Measured properties

In the laboratory, SbNBa3 (P63/mmc, 2H, BaNiO3 type) shows a unit cell of a = 7.534 Å, c = 6.643 Å. According to lab measurements, PbSi50O101 has a unit cell of a = 4.98 Å, c = 6.943 Å. According to lab measurements, FeCO3 (R-3c, siderite) has a unit cell of a = 4.68 Å, c = 15.26 Å. According to lab measurements, NiPt (P4/mmm, L1_0) has a unit cell of a = 3.82 Å, c = 3.59 Å. In the laboratory, Hg (I4/mmm, β, phase formed by applying pressure, 77 K) shows a unit cell of a = 3.995 Å, c = 2.825 Å. In the laboratory, TmZn3 (powder, YZn3 type) shows a unit cell of a = 6.661 Å, b = 4.33 Å, c = 9.997 Å. According to lab measurements, Zn4(OH)2Si2O7(H2O) (hemimorphite) has a unit cell of a = 10.72 Å, b = 8.4 Å, c = 5.12 Å. According to lab measurements, NaNH2BH3 (orthorhombic) has a unit cell of a = 7.473 Å. According to lab measurements, BaBi2B2O7 (powder, orthorhombic) has a unit cell of a = 11.818 Å, b = 8.753 Å, c = 7.146 Å. In the laboratory, BaSiO3 (orthorhombic) shows a unit cell of b = 5.609 Å. According to lab measurements, Na2CaSiO4 has a unit cell of a = 7.467 Å. According to lab measurements, ZrSiO4 (I41/amd, zircon) has a unit cell of a = 6.607 Å.